Values from experiment

MoSi2 (approximate value, for Mo, in the basal plane) was studied experimentally, and its activation energy of diffusion equals 5.4 eV.
As measured, Cr (Im-3m, bcc, from Snoek relaxation time, dilute interstitial solute, for N) is found to have an activation energy of diffusion of 1.2 eV.
As measured, Cr (solid solution, combined ranges 140-162 and 1150-1600 C, for C) is found to have an activation energy of diffusion of 1.1 eV.
Ge (for Fe) was studied experimentally, and its activation energy of diffusion equals 1.1 eV.
As measured, Si (for H, 1273 to 1473 K) is found to have an activation energy of diffusion of 0.48 eV.
As measured, Si (for O, along [111], 1573 K) is found to have an activation energy of diffusion of 2.4 eV.
As measured, GaAs (for Cr) is found to have an activation energy of diffusion of 3.5 eV.
As measured, CdTe (saturated Te pressure, for In, 773 to 1123 K) is found to have an activation energy of diffusion of 1.1 eV.
Ta (Im-3m, bcc, for O) was studied experimentally, and its activation energy of diffusion equals 1.1 eV.
Si0.95Ge0.05 (isotope heterostructures, for As) was studied experimentally, and its activation energy of diffusion equals 4.2 eV.
As measured, GaAs (low concentration limit, for S) is found to have an activation energy of diffusion of 1.6 eV.
Si (for Si, 1128 to 1661 K) was studied experimentally, and its activation energy of diffusion equals 4.8 eV.
As measured, Ti0.44Al0.56 (γ, for Ti) is found to have an activation energy of diffusion of 2.6 eV.
Si (singly positive defect component, equilibrium, for B) was studied experimentally, and its activation energy of diffusion equals 3.5 eV.
As measured, La0.9Sr0.1Ga0.8Mg0.2O2.85 (perovskite, for O) is found to have an activation energy of diffusion of 0.74 eV.
As measured, InSb (for Sn, 658 to 785 K) is found to have an activation energy of diffusion of 0.75 eV.
As measured, AlSb (F-43m, zincblende, for Zn) is found to have an activation energy of diffusion of 1.9 eV.
As measured, Al2O3 (α, self-diffusion, possibly grain-boundary enhanced or extrinsic, for Al) is found to have an activation energy of diffusion of 4.9 eV.
TiO2 (rutile, for O) was studied experimentally, and its activation energy of diffusion equals 3.1 eV.
LiNi0.33Mn0.33Co0.33O2 (ceramic, Li tracer diffusion, sintered pellet, for Li, 373 to 673 K) was studied experimentally, and its activation energy of diffusion equals 0.85 eV.
As measured, Nb (for N, 633 to 933 K) is found to have an activation energy of diffusion of 1.7 eV.
As measured, CaMgSi2O6 (diopside, for Sr, in the basal plane, 1373 to 1573 K) is found to have an activation energy of diffusion of 5.3 eV.
Mo (Im-3m, bcc, from Snoek relaxation time, dilute interstitial solute, for N) was studied experimentally, and its activation energy of diffusion equals 1.3 eV.
As measured, LiGa (β, Li+ hopping energy, 50 atom% Li, non-BPP relaxation fit, for Li) is found to have an activation energy of diffusion of 0.11 eV.
InSb (for S, 633 to 773 K) was studied experimentally, and its activation energy of diffusion equals 1.4 eV.
As measured, MgO (probably extrinsic region, for Mg) is found to have an activation energy of diffusion of 3.4 eV.
As measured, Ge (for Pb) is found to have an activation energy of diffusion of 3.6 eV.
InP (interstitial, for Au) was studied experimentally, and its activation energy of diffusion equals 0.48 eV.
Pb0.88In0.12 (for Ag) was studied experimentally, and its activation energy of diffusion equals 0.54 eV.
As measured, Na2S (Fm-3m, antifluorite, above 520 C, for Na) is found to have an activation energy of diffusion of 1.6 eV.
As measured, Ge (for Li, 423 to 873 K) is found to have an activation energy of diffusion of 0.52 eV.
As measured, Si (neutral defect term only, for P) is found to have an activation energy of diffusion of 3.7 eV.